{"formula": "YCl3 (AlCl3 type)", "source": "lab-measured", "melting point [K]": 994}
{"formula": "Al2TeO5", "source": "lab-measured", "melting point [K]": 1361}
{"formula": "H2 (solid, para-hydrogen, at triple point pressure)", "source": "lab-measured", "melting point [K]": 13.84}
{"formula": "TiO2", "source": "lab-measured", "melting point [K]": 2111}
{"formula": "TiC0.78 (Fm-3m, B1 (NaCl))", "source": "lab-measured", "melting point [K]": 3340}
{"formula": "SrMoO4 (tetragonal)", "source": "lab-measured", "melting point [K]": 1763}
{"formula": "InAs", "source": "lab-measured", "melting point [K]": 1221}
{"formula": "BaMg2 (P63/mmc, C14 Laves)", "source": "lab-measured", "melting point [K]": 880}
{"formula": "NaCN", "source": "lab-measured", "melting point [K]": 823}
{"formula": "CsBO2 (in O2 atmosphere)", "source": "lab-measured", "melting point [K]": 989.7}
{"formula": "Ta (body-centered, approximate value)", "source": "lab-measured", "melting point [K]": 3300}
{"formula": "RbCl", "source": "lab-measured", "melting point [K]": 988.2}
{"formula": "CoCl2 (in HCl)", "source": "lab-measured", "melting point [K]": 997}
{"formula": "Al (ITS-90 fixed point)", "source": "lab-measured", "melting point [K]": 933.47}
{"formula": "Nd2O3 (X-type cubic, recommended value)", "source": "lab-measured", "melting point [K]": 2593}
{"formula": "NH4NO3 (I)", "source": "lab-measured", "melting point [K]": 442}